As measured, Cd3Fe2(GeO4)3 (at 589 nm) is found to have a refractive index of 2.1.

As measured, Ca2Mg(PO4)2(H2O)2 (P-1, at 589 nm, collinsite, may contain some Fe, least principal value) is found to have a refractive index of 1.6.

InP (at 221.4 nm, 740 K) was studied experimentally, and its refractive index equals 1.7.

As measured, LiNbO3 (at 633 nm, along c) is found to have a refractive index of 2.2.

As measured, CaCO3 (Pnma, at 589.3 nm, aragonite, middle principal value, 293 K) is found to have a refractive index of 1.7.

As measured, CaFeSi2O6 (C2/c, at 589 nm, hedenbergite, greatest principal value) is found to have a refractive index of 1.8.

SiO2 (amorphous, film, thermal oxide grown at 1000 C) was studied experimentally, and its refractive index equals 1.5.

Ca6(H2O)6Mn9O6(PO4)9(H2O)3 (Cc, at 589 nm, robertsite, middle principal value) was studied experimentally, and its refractive index equals 1.8.

C (amorphous, film, at 2000 nm, diamond-like carbon, pulsed laser deposited, 51% sp3) was studied experimentally, and its refractive index equals 2.3.

As measured, NH4BeF3 (at 589 nm) is found to have a refractive index of 1.3.

As measured, Mg3(AsO4)2(H2O)8 (at 589 nm, hörnesite, monoclinic, middle principal value) is found to have a refractive index of 1.6.

CuAl(SO4)2Cl(H2O)14 (at 589 nm, aubertite, least principal value) was studied experimentally, and its refractive index equals 1.5.

As measured, Ca2MgAl2BSi4O15(OH) (at 589 nm, magnesioaxinite, natural mineral, middle principal value) is found to have a refractive index of 1.7.

Cr (at 502 nm) was studied experimentally, and its refractive index equals 2.9.

As measured, Rb4Ce(SO4)4(H2O)2 (at 589 nm, least principal value) is found to have a refractive index of 1.6.

KAlSi3O8 (at 589 nm, orthoclase, middle principal value) was studied experimentally, and its refractive index equals 1.5.